Measured properties

Experiments find that SiO2 (amorphous, fused silica, approximate value) has a linear thermal expansion coefficient of 0.5 10⁻⁶/K.
Experiments find that NH4H2PO4 (along a, 223 to 323 K) has a linear thermal expansion coefficient of 32 10⁻⁶/K.
Experiments find that Al3Fe (300 to 900 K) has a linear thermal expansion coefficient of 15.2 10⁻⁶/K.
Experiments find that Al (commercial purity, grade L1) has a linear thermal expansion coefficient of 23.8 10⁻⁶/K.
Experiments find that TiO2 (in the basal plane, 300 K) has a linear thermal expansion coefficient of 6.86 10⁻⁶/K.
Experiment gives Al2O3(H2O)3 (α-Al2O3·3H2O, along perpendicular to (100), 298 to 373 K) a linear thermal expansion coefficient of 13.1 10⁻⁶/K.
Experiments find that W (bcc, 298 K) has a linear thermal expansion coefficient of 4.5 10⁻⁶/K.
Experiments find that Be (along c, 500 K) has a linear thermal expansion coefficient of 12.3 10⁻⁶/K.